When Mo (373 K) is measured, the thermal conductivity is 139 W/(m K).